Measured properties

## Ag0.9825Cu0.0175 (polycrystal, for Ag, 973 to 1163 K)
Measured results
activation energy of diffusion: 187.6 kJ/mol

## Al (chemical diffusion, 0.022 at.% Be, for Be, 773 to 908 K)
Measured results
activation energy of diffusion: 168.7 kJ/mol

## Ti (Im-3m, bcc, for Ti)
Measured results
activation energy of diffusion: 251 kJ/mol

## Fe2O3 (for Fe)
Measured results
activation energy of diffusion: 419 kJ/mol

## Fe3Al (Pm-3m, B2, highly disordered B2, similar composition, for Fe)
Measured results
activation energy of diffusion: 232 kJ/mol

## Ti (β, chemical diffusion, for H, 873 to 1273 K)
Measured results
activation energy of diffusion: 27.7 kJ/mol

## Er (hexagonal, for Er, in the basal plane, 1475 to 1685 K)
Measured results
activation energy of diffusion: 302.6 kJ/mol

## Cu (for Hg)
Measured results
activation energy of diffusion: 184.1 kJ/mol

## Pu (β (monoclinic), for Pu)
Measured results
activation energy of diffusion: 108 kJ/mol

## Nb (bcc, for H)
Measured results
activation energy of diffusion: 10.2 kJ/mol

## Ti (Im-3m, β (bcc), for O)
Measured results
activation energy of diffusion: 131 kJ/mol

## Ni (for Ni, 1223 to 1293 K)
Measured results
activation energy of diffusion: 279.7 kJ/mol

## Si (polycrystal, substitutional dopant, for Al)
Measured results
activation energy of diffusion: 319.1 kJ/mol

## Fe0.879Si0.121 (polycrystal, for Fe, 1073 to 1373 K)
Measured results
activation energy of diffusion: 213 kJ/mol

## Fe0.98Cr0.02 (polycrystal, for Cr, 1073 to 1673 K)
Measured results
activation energy of diffusion: 244.5 kJ/mol

## MgAl2O4 (extrinsic, undoped crystal with Si impurity, for Cr, 1573 to 1873 K)
Measured results
activation energy of diffusion: 337 kJ/mol